Reported measurements

| composition | band gap [eV], lab-measured |
|---|---|
| LiBi4Nb3O14 | 3.0 |
| BaSnO3 (Pm-3m, cubic perovskite, indirect, melt-grown, undoped, optical absorption, 298 K) | 2.99 |
| ZnSe (cubic, 0 K value, 0 K) | 2.81 |
| C60 (film, fullerene, onset-to-onset transport gap, approximate, photoemission and inverse photoemission) | 2.3 |
| NiO (p-type) | 3.4 |
| In0.49Ga0.51P | 1.82 |
| Se | 1.74 |
| Eu2Ge3Se9 | 1.38 |
| Si (diamond cubic, 300 K) | 1.12 |
| CuGaTe2 | 1.23 |
| ZnTe (cubic, direct) | 2.23 |
| NiCl2 | 4.7 |
| TmTe (Fm-3m, optical) | 0.35 |
| CuInS2 (direct) | 1.54 |
| Nb2O5 (crystalline counterpart of passive film) | 3.15 |
| HgS (trigonal, direct, 4.2 K) | 2.27 |
| PbTe (Fm-3m, rock salt, 77 K) | 0.21 |
| TaS3 (orthorhombic, charge-density-wave (Peierls) gap 2Δ, below the Peierls transition, magnetic susceptibility vs temperature) | 0.11 |
| ZnS (direct, mainly room-temperature values) | 3.66 |
| BN (h-BN, approximate) | 5.97 |
| Ga0.48In0.52As | 0.75 |
| CsGaSnS4 (β, cubic) | 2.92 |
| CaF2 (indirect) | 11.8 |
| CrSi2 (approximate) | 0.3 |